According to lab measurements, LiAlSi2O6 (spodumene) has a density of 3.15 g/cm³. In the laboratory, PtHg2 (PtHg2 type, tetragonal, calculated from lattice parameters) shows a density of 15.6 g/cm³. In the laboratory, AlO(OH) (Pnma, diaspore, calculated from X-ray cell) shows a density of 3.38 g/cm³. In the laboratory, KInSnSe4 (γ, cubic) shows a density of 4.476 g/cm³. According to lab measurements, Ti3S4 (R-3m, powder, X-ray density) has a density of 3.82 g/cm³. In the laboratory, Tl2CO3 (monoclinic) shows a density of 7.16 g/cm³. In the laboratory, Gd2Pb(SiSe4)2 (trigonal, calculated from lattice parameters) shows a density of 5.971 g/cm³. In the laboratory, EuB5.95C0.05 (Pm-3m, powder, CaB6 type) shows a density of 4.97 g/cm³.